{"formula": "Ti (298 K)", "source": "experimental", "resistivity [μΩ cm]": 41.7}
{"formula": "Sr (273.2 K)", "source": "experimental", "resistivity [μΩ cm]": 12.3}
{"formula": "Sn (I41/amd, β, in the basal plane, 293 K)", "source": "experimental", "resistivity [μΩ cm]": 9.9}
{"formula": "Cr3Si (cubic)", "source": "experimental", "resistivity [μΩ cm]": 45.5}
{"formula": "Li (printed as electrical conductivity, 293 K)", "source": "experimental", "resistivity [μΩ cm]": 8.55}
{"formula": "Cd (P63/mmc, hcp, 293 K)", "source": "experimental", "resistivity [μΩ cm]": 7.3}
{"formula": "Cu0.990Zn0.010 (99 wt% Cu, 400 K)", "source": "experimental", "resistivity [μΩ cm]": 2.71}
{"formula": "Co (ideal, residual resistivity subtracted, 80 K)", "source": "experimental", "resistivity [μΩ cm]": 0.54}
{"formula": "ThP (Fm-3m, rocksalt, specimen not of high purity or density, 293 K)", "source": "experimental", "resistivity [μΩ cm]": 34}
{"formula": "Nd", "source": "experimental", "resistivity [μΩ cm]": 70}
{"formula": "Ni0.96Co0.04 (298 K)", "source": "experimental", "resistivity [μΩ cm]": 10}
{"formula": "Ag0.98Pd0.02 (77 K)", "source": "experimental", "resistivity [μΩ cm]": 1.2}